Reported measurements

Q: What density has been measured for Cu9Fe9S16 (P-42m, mooihoekite, from X-ray cell)?
A: 4.37 g/cm³.

Q: What density has been measured for NaAl3Si3O10(OH)2 (paragonite, approximate value)?
A: 2.85 g/cm³.

Task: give the experimental result for ReO2 (Pbcn, orthorhombic, from unit cell).
Answer: density 11.61 g/cm³

Q: What density has been measured for SiC (293 K)?
A: 3.166 g/cm³.